- NH4Co(NH3)2(NO2)4 (orthorhombic, 298 K): density (experimental) 2 g/cm³
- Fe3(PO4)2(OH)2(H2O)6 (ferrostrunzite, measured specific gravity): density (experimental) 2.5 g/cm³
- Ni(BrO3)2(H2O)6 (given as specific gravity): density (experimental) 2.6 g/cm³
- Fe2O3 (hematite, 298 K): density (experimental) 5.3 g/cm³
- HgS (cinnabar, mineral, rounded specific gravity): density (experimental) 8 g/cm³
- UO2(NO3)2(H2O)6 (Cmcm): density (experimental) 2.8 g/cm³
- FeS2 (pyrite): density (experimental) 5 g/cm³
- CeN (Fm-3m, B1): density (experimental) 8.1 g/cm³
- MnI2 (given as specific gravity): density (experimental) 5 g/cm³
- Ca3(BO3)2 (R-3c, takedaite, calculated from cell): density (experimental) 3.1 g/cm³
- Mg0.6Fe0.4O (magnesiowustite): density (experimental) 4.5 g/cm³
- MnPb2F6 (P42/nbc, powder, tetragonal): density (experimental) 7.2 g/cm³